Measurements on Si (from conductivity slope or optical absorption edge, not stated which, 298 K) yield a band gap of 1.1 eV. By experiment, one obtains for Ir3Si5 (direct, optical) a band gap of 1.6 eV. By experiment, one obtains for GaN (F-43m, zinc-blende, 77 K) a band gap of 3.3 eV. By experiment, one obtains for Te a band gap of 0.4 eV. By experiment, one obtains for Dy4GaSbS9 (orthorhombic) a band gap of 2.6 eV. By experiment, one obtains for Cs2ZnGe3S8 a band gap of 3.3 eV. Measurements on KBr (50 K) yield a band gap of 7.5 eV. Measurements on In2O3(ZnO)9 yield a band gap of 2.7 eV. Measurements on AgGaGe2S6 (orthorhombic, before annealing) yield a band gap of 2.9 eV. Measurements on K2Bi8Se13 yield a band gap of 0.8 eV. Measurements on Si (indirect, 195 K) yield a band gap of 1.1 eV. By experiment, one obtains for SrCu2O2 (tetragonal, direct) a band gap of 3.3 eV. By experiment, one obtains for Si (Fd-3m, diamond, approximate) a band gap of 1.2 eV. By experiment, one obtains for LiInSe2 a band gap of 2.9 eV. Measurements on CuInSe2 (I-42d, chalcopyrite, direct, A transition, electrolyte electroreflectance) yield a band gap of 1.0 eV. By experiment, one obtains for CsCdInTe3 (direct) a band gap of 1.8 eV. Measurements on MoSe2 (indirect, bulk) yield a band gap of 1.1 eV. By experiment, one obtains for Zn3As2 (approximate value) a band gap of 1.0 eV. By experiment, one obtains for InSb (direct, detector operated at 30 K) a band gap of 0.2 eV. Measurements on GaAs (cesiated photocathode) yield a band gap of 1.4 eV. Measurements on Cs2AgBiBr6 (double perovskite, indirect) yield a band gap of 2.1 eV. By experiment, one obtains for BaCrO4 a band gap of 2.6 eV. By experiment, one obtains for Ag3AsS3 (R3c, approximate) a band gap of 2.0 eV. Measurements on PdSe (P42/m, polycrystal, B34, thermal gap, n-type) yield a band gap of 0.2 eV.